Laboratory data

| composition | linear thermal expansion coefficient [10⁻⁶/K], measured |
|---|---|
| Zn (polycrystal, chill cast, 293 to 693 K) | 39 |
| Mg (in the basal plane, 600 K) | 28 |
| Si3N4 (amorphous, film, LPCVD, contains 4-8 at.% H) | 1.6 |
| MgAl2O4 (spinel, 1073 K) | 9 |
| BaBi2B4O10 (polycrystal, crystallised from stoichiometric glass, 293 to 573 K) | 7.8 |
| SiC (ceramic, sintered with BeO additive, 298 to 673 K) | 3.7 |
| CaO (298 to 1273 K) | 13 |
| GaP (F-43m, zincblende, 800 K) | 6 |
| NaF (300 K) | 34 |
| YBa2Cu3O7 (ceramic, 65% dense, in air, from fit to data, oxygen content falls to 6.65 on heating, 298 to 1000 K) | 18 |
| Ti (α, 293 to 373 K) | 9 |
| Pu (400 to 470 K) | 34 |
| Cu (approximate value, 273 K) | 17 |
| Si (Fd-3m, diamond, 650 K) | 4 |
| Si3N4 (amorphous, film, LPCVD, contains 4-8 at.% H) | 4 |
| La0.98Ba0.02NbO4 (I41/a, tetragonal scheelite-type, average above the monoclinic-tetragonal transition; slightly oxygen-deficient (O4-delta)) | 8.8 |
| SiO2 (quartz, in the basal plane, 298 K) | 13 |
| Pb (Fm-3m, A1 (fcc), 273 to 373 K) | 29 |
| (La0.75Sr0.25)0.95Cr0.5Mn0.5O3 (mean, at 6e-4 atm O2, oxygen-deficient, 923 to 1223 K) | 12 |
| Mg (at STP) | 25 |
| U (α, orthorhombic, along [001], 298 to 398 K) | 23 |
| (Mo0.2Nb0.8)5Si3 (I4/mcm, powder, W5Si3 type, along a, 293 to 773 K) | 5 |
| Ta (273 to 773 K) | 6.7 |
| Be (173 K) | 5 |
| U (β, along c, 935 to 1045 K) | 5.6 |
| BN (ceramic, 291 to 1255 K) | 4.7 |
| Cs0.89Fe3(Si3.08Fe0.90Al0.02)O10(OH)2 (Cs-tetra-ferri-annite, mean from room temperature, along b) | -0.8 |
| Zn (293 to 373 K) | 31 |
| KN3 (tetragonal, in the basal plane, 298 K) | 45 |
| BaSi2 (293 to 923 K) | 8.2 |
| Cs (mean linear, 273 to 373 K) | 97 |
| H2O (ice, ice, temperature not stated exactly, 273 K) | 51 |